{"formula": "RuAsS (arsenopyrite type, 298 K)", "source": "measured", "unit cell": "a = 5.95 Å"}
{"formula": "(NH4)2O(Al2O3)11 (β-alumina)", "source": "measured", "unit cell": "a = 5.596 Å, c = 22.888 Å"}
{"formula": "LiAlB14 (orthorhombic, 300 K)", "source": "measured", "unit cell": "a = 5.847 Å, b = 8.143 Å, c = 10.354 Å"}
{"formula": "Na3BiO4 (β, hexagonal)", "source": "measured", "unit cell": "a = 3.321 Å, c = 16.485 Å"}
{"formula": "K(UO2)(HSeO3)(SeO3) (P21/n setting)", "source": "measured", "unit cell": "a = 8.416 Å, b = 10.143 Å, c = 9.691 Å"}
{"formula": "KH2PO4", "source": "measured", "unit cell": "a = 7.452 Å"}
{"formula": "Ca3BaAl6SO16 (cubic)", "source": "measured", "unit cell": "a = 9.303 Å"}
{"formula": "Ca3Pd2H4 (powder, body-centered cubic)", "source": "measured", "unit cell": "a = 5.22 Å"}
{"formula": "Au (nuclei on carbon, extrapolated to infinite radius, 1053 K)", "source": "measured", "unit cell": "a = 4.123 Å"}
{"formula": "Ni50Mn37Sb13 (4O martensite)", "source": "measured", "unit cell": "a = 8.553 Å, b = 5.59 Å, c = 4.342 Å"}
{"formula": "Ca(Ni0.33Ta0.67)O3 (perovskite)", "source": "measured", "unit cell": "a = 3.93 Å"}
{"formula": "Ni50Mn40Sn10 (monoclinic martensite)", "source": "measured", "unit cell": "a = 4.333 Å, b = 5.57 Å, c = 29.971 Å"}
{"formula": "LiCs2Bi(NO2)6 (Fm-3, K3Co(NO2)6 type)", "source": "measured", "unit cell": "a = 10.94 Å"}
{"formula": "LiFePO4 (powder, olivine, Li:Fe 1.05, with Li3PO4 second phase)", "source": "measured", "unit cell": "a = 10.326 Å, b = 6.005 Å, c = 4.691 Å"}
{"formula": "Gd3Sc2Ga3O12 (Ia-3d, garnet)", "source": "measured", "unit cell": "a = 12.567 Å"}
{"formula": "FeSi2 (β)", "source": "measured", "unit cell": "a = 9.879 Å"}
{"formula": "(NH4)2PbCl6 (Fm-3m, K2PtCl6 type (J1_1))", "source": "measured", "unit cell": "a = 10.16 Å"}
{"formula": "Zr(HPO4)2(H2O)", "source": "measured", "unit cell": "a = 9.06 Å, b = 5.297 Å, c = 15.414 Å"}
{"formula": "MoB (δ, tetragonal)", "source": "measured", "unit cell": "a = 3.108 Å"}
{"formula": "Ca2Al2SiO7 (P-421m, gehlenite)", "source": "measured", "unit cell": "a = 7.716 Å, c = 5.089 Å"}
{"formula": "Pb3Te0.667Ga3.334Si1.999O14 (trigonal)", "source": "measured", "unit cell": "a = 8.385 Å, c = 5.074 Å"}
{"formula": "LiAlO2 (γ)", "source": "measured", "unit cell": "a = 5.169 Å, c = 6.267 Å"}
{"formula": "UBi2 (tetragonal)", "source": "measured", "unit cell": "a = 4.445 Å, c = 8.908 Å"}
{"formula": "Nd2S3 (A-type)", "source": "measured", "unit cell": "a = 7.442 Å, b = 4.029 Å, c = 15.519 Å"}
{"formula": "HgBa2Ca3Cu4O10 (P4/mmm, Hg-1234, Hg site occupancy 0.79)", "source": "measured", "unit cell": "a = 3.85 Å, c = 18.93 Å"}
{"formula": "GdCl3(H2O)6 (298 K)", "source": "measured", "unit cell": "a = 9.651 Å"}
{"formula": "HfSe2 (P-3m1, CdI2 type)", "source": "measured", "unit cell": "a = 3.744 Å"}
{"formula": "Au0.35Fe0.65 (Fm-3m, fcc (A1), solid solution)", "source": "measured", "unit cell": "a = 3.833 Å"}
{"formula": "KAlSi3O8 (microcline)", "source": "measured", "unit cell": "b = 13 Å, c = 7.21 Å"}
{"formula": "SnSe (orthorhombic)", "source": "measured", "unit cell": "a = 11.42 Å, b = 4.19 Å, c = 4.46 Å"}
{"formula": "NbGe0.67 (P63/mcm, Mn5Si3 type)", "source": "measured", "unit cell": "a = 7.718 Å, c = 5.37 Å"}
{"formula": "FeAl2(PO4)2(OH)3(H2O)5 (ferrivauxite)", "source": "measured", "unit cell": "a = 9.198 Å, b = 11.607 Å, c = 6.112 Å"}